| composition | heat of fusion [kcal/mol], experimental |
|---|---|
| NaBO2 | 8.7 |
| LiCl | 4.76 |
| Dy | 2.5 |
| La (SOL-C) | 1.481 |